Measured properties

## Al2Si2O5(OH)4 (dickite, listed as specific gravity)
Experimental results
density: 2.6 g/cm³

## AgInTe2 (I-42d, chalcopyrite, 298 K)
Experimental results
density: 6.05 g/cm³